Reported measurements

As measured, Y2O3 (cubic, Y on C2 site, shortest bond, for Y-O) is found to have a bond length of 2.249 Å.
NiTe2 (CdX2 type, for Ni-Te) was studied experimentally, and its bond length equals 2.59 Å.
TlI3 (Pnma, shortest contact, for Tl-I, 300 K) was studied experimentally, and its bond length equals 3.544 Å.
As measured, Fe (Fm-3m, γ, fcc, for Fe-Fe, 1634 K) is found to have a bond length of 2.6029 Å.
As measured, EuErCuTe3 (Cmcm, KZrCuS3 type, Cu-Te2, shortest, for Cu-Te) is found to have a bond length of 2.641 Å.
As measured, NiSeO4(H2O)6 (P41212, NiSO4.6H2O type, Ni-O(3), for Ni-O) is found to have a bond length of 2.08 Å.
Ti (P63/mmc, hcp, for Ti-Ti) was studied experimentally, and its bond length equals 2.93 Å.
(PNF2)4 (P21/c, monoclinic, mean, for P-N) was studied experimentally, and its bond length equals 1.507 Å.
(NH4)4P4O12 (Cmce, P(1)-O(1), terminal oxygen, for P-O) was studied experimentally, and its bond length equals 1.472 Å.
As measured, K3MoF6 (Fm-3m, (NH4)3FeF6 type, for Mo-F) is found to have a bond length of 2 Å.
As measured, BaCrO3 (P63/mmc, 14H, average, face-sharing octahedra, for Cr-Cr) is found to have a bond length of 2.64 Å.
As measured, S12(CS2) (R-3m, within the S12 rings of the adduct, for S-S) is found to have a bond length of 2.054 Å.